As measured, Al3Ti (I4/mmm, tI8) is found to have a melting point of 1393 °C.
As measured, Cu3AsS3 (tennantite) is found to have a melting point of 640 °C.
As measured, Cu2Se (cubic, congruent, approximate) is found to have a melting point of 1112 °C.
Nd2S3 (I-43d, γ, Th3P4-defect structure) was studied experimentally, and its melting point equals 1860 °C.
CdO was studied experimentally, and its melting point equals 1430 °C.
La2Sn was studied experimentally, and its melting point equals 1420 °C.
CaCl2(H2O)6 (approximate) was studied experimentally, and its melting point equals 30 °C.
CdSn2S5 (congruent; compound's existence disputed) was studied experimentally, and its melting point equals 800 °C.